compound, source, density [g/cm³]
"Lu (P63/mmc, hcp, calculated from cell dimensions)", experimental, 9.74
B (crystalline), experimental, 2.33
Mn3P, experimental, 6.753
Co(NH4)2(SO4)2(H2O)6 (298 K), experimental, 1.902